Experimental results

In the laboratory, Lu2S3 (R-3c, corundum) shows a band gap of 3.18 eV.

According to lab measurements, Pb3Bi4Se9 has a band gap of 0.24 eV.

In the laboratory, GaN (wurtzite) shows a band gap of 3.42 eV.

According to lab measurements, CuNiO2 (film, sol-gel film on p-Si) has a band gap of 2.4 eV.

In the laboratory, ZnS (direct, 298 K) shows a band gap of 3.56 eV.

In the laboratory, SiC (one of several polytypes) shows a band gap of 2.36 eV.

According to lab measurements, Bi2S3 (n-type) has a band gap of 1.4 eV.

In the laboratory, GeSb3.91Bi0.03Te6.91 shows a band gap of 0.22 eV.